- Mg3Si4O10(OH)2 (talc): Knoop hardness (measured) 0.2 GPa
- MgAl2O4 (Fd-3m, ceramic, spinel, approximate, transparent ceramic): Knoop hardness (measured) 12 GPa
- Al2O3 (ceramic, 1 kg load, 99.8% purity, 3.92 g/cm3, grain size 6 um): Knoop hardness (measured) 14.1 GPa
- ZnSe: Knoop hardness (measured) 1.2 GPa
- Al2O3 (ceramic, nominal 99.9% Al2O3, 1000 g load, 298 K): Knoop hardness (measured) 15.2 GPa
- MgAl2O4 (Fd-3m, ceramic, spinel): Knoop hardness (measured) 13.98 GPa
- BN (cubic, approximate, varies with orientation, microstructure and purity): Knoop hardness (measured) 46.1 GPa